Measured properties

Bi(NO3)3(H2O)5 (293 K) by measurement -> density 2.83 g/cm³
Al2O3 (sapphire, 293 K) by measurement -> density 3.98 g/cm³
MgCl2 (293 K) by measurement -> density 2.316 g/cm³
Fe (technically pure, 298 K) by measurement -> density 7.87 g/cm³
HfN (Fm-3m, NaCl type) by measurement -> density 13.6 g/cm³
Ca5Si6O16(OH)2 (9 Å tobermorite (riversideite), orthorhombic) by measurement -> density 2.6 g/cm³
Ca5(PO4)3OH (P63/m, hydroxylapatite, natural mineral, directly measured) by measurement -> density 3.08 g/cm³
Ag2O (cubic, 298 K) by measurement -> density 7.2 g/cm³
KI (initial density of shock-compression sample) by measurement -> density 3.1 g/cm³
Pb (specific gravity) by measurement -> density 11.34 g/cm³
Si3N4 (reinforcement fibre) by measurement -> density 3.2 g/cm³
Gd4S3(Si2O7) (calculated from X-ray cell) by measurement -> density 6.21 g/cm³
Mn (γ, 1373 K) by measurement -> density 6.33 g/cm³
UO2TeO3 (Pbcm, schmitterite, X-ray density from cell) by measurement -> density 6.916 g/cm³
Mg2SiO4 (olivine, 298 K) by measurement -> density 3.215 g/cm³
Mg(OH)2 (P-3m1, brucite, from unit cell) by measurement -> density 2.377 g/cm³